Measured properties

formula & method & refractive index \\
\hline
InN (P63mc, wurtzite, at photon energy near the band gap) & experiment & 2.93 \\
Al2SiO4F2 (at 589 nm, topaz, natural crystal, middle principal value) & experiment & 1.6181 \\
Ca3Al2SiO8 (at 589 nm, middle principal value) & experiment & 1.679 \\
Si (at 4000 nm, pure, transmission grade) & experiment & 3.4289 \\
TiO2 (average index, visible light) & experiment & 2.71 \\
FeZr(PO4)2(H2O)4 (at 589 nm, middle principal value) & experiment & 1.65 \\
NaAlSi2O6 (at 589 nm, jadeite, middle principal value) & experiment & 1.657 \\
Ca5CO3(SiO4)2 (at 589 nm, α, greatest principal value) & experiment & 1.68 \\